[measured] ZnS (vacuum cleaved, with Mg, 300 K): Schottky barrier for electrons = 0.82 eV
[measured] Si (n-type, amorphous alloy contact, annealed 500 C 30 min, with Mo30Ni70): Schottky barrier for electrons = 0.63 eV
[measured] GaP (chemically prepared surface, with Mg, 298 K): Schottky barrier for electrons = 1.04 eV
[measured] Si (amorphous, film, hydrogenated a-Si:H, intrinsic layer, with Ni): Schottky barrier for electrons = 0.85 eV
[measured] Si (n-type Si, with CoSi2): Schottky barrier for electrons = 0.64 eV
[measured] ZnO (film, mean barrier height, laterally fluctuating barrier, 210-293 K, with Pd): Schottky barrier for electrons = 1.1 eV
[measured] GaAs (2e+17 carriers per cm³, n-type, with Ga): Schottky barrier for electrons = 0.9 eV
[measured] Si ((100) face, n-type, polycrystalline NiSi2, with NiSi2): Schottky barrier for electrons = 0.67 eV
[measured] In0.52(Al0.9Ga0.1)0.48As (film, with Al): Schottky barrier for electrons = 0.54 eV
[measured] ZnO (film, n-type, epitaxial on Si, e-beam Au, ideality factor 1.5, with Au): Schottky barrier for electrons = 0.59 eV
[measured] GaAs (n-type, with Pd): Schottky barrier for electrons = 0.9 eV
[measured] SiC (P63mc, (0001) face, 4H, n-type, as-deposited contact, with Ni): Schottky barrier for electrons = 1.6 eV
[measured] Si (n-type, with Ni2Si): Schottky barrier for electrons = 0.66 eV
[measured] SiC (F-43m, film, (100) face, 3C, grown on Si, ideality factor 1.5, with Au): Schottky barrier for electrons = 1.2 eV
[measured] In0.52Al0.48As (n-type, in situ electrochemical metal deposition, with Pt): Schottky barrier for electrons = 0.89 eV
[measured] GaP ((100) face, 3.8e+17 carriers per cm³, 20-45 A Pd interlayer under Au, chemically deposited, with Pd, 300 K): Schottky barrier for electrons = 1.33 eV